Reported measurements

compound & method & core-level binding energy [eV] \\
\hline
Hf(IO3)4 (4d5/2, for Hf) & experiment & 216.9 \\
CuInSe2 (In 4d, for In) & experiment & 18.55 \\
V2O5 (O 1s, referenced to adventitious C 1s at 284.6 eV, for O) & experiment & 530 \\
TlFe2Se2 (4f5/2, for Tl, 100 K) & experiment & 122.6 \\
WSe2 (film, 2H, 4f5/2, for W) & experiment & 34.47 \\
ZnCO3 (Zn 2p3/2, for Zn) & experiment & 1022.5 \\
Bi (4f5/2, for Bi) & experiment & 162.2 \\
Ag (polycrystal, 3d5/2, relative to Fermi level, for Ag) & experiment & 368.3 \\
K3PdF6 (powder, 3d5/2, for Pd) & experiment & 338.2 \\
Mo0.85Re0.15S2 (3d5/2, Mo surrounded by 6 Mo atoms, for Mo) & experiment & 229.6 \\
PbO2 (4f7/2, for Pb) & experiment & 137.6 \\
Al (2s, relative to Fermi level, for Al) & experiment & 117.9 \\
TeCl4 (3d5/2, for Te) & experiment & 576.9 \\
Pd0.7Ag0.3 (3d3/2, for Pd) & experiment & 340.1 \\
Ca10(PO4)6(OH)2 (film, hydroxyapatite, 2p1/2, C 1s at 285.0 eV, for Ca) & experiment & 350.7 \\
RbI (3d5/2, for I) & experiment & 618.6 \\
Rh(NH3)5Cl3 (3d5/2, for Rh) & experiment & 310 \\
Li2GeS3 (powder, S 2p1/2, non-bridging sulfur, for S) & experiment & 162.1 \\
ZnO (1s, for O) & experiment & 530.4 \\
YMnO3 (P63cm, film, hexagonal, 2p1/2, oxygen-deficient film (O/Mn about 2.8), for Mn, 298 K) & experiment & 653 \\
Al (2s, for Al) & experiment & 117.5 \\
H8ThMo12O42 (4f7/2, C 1s = 285 eV reference, hydration state undefined in vacuum, for Th) & experiment & 335.7 \\
Ti (3p, for Ti) & experiment & 33 \\
Si3N4 (2p3/2, Si-N component, C1s reference 284.6 eV, for Si) & experiment & 101.8 \\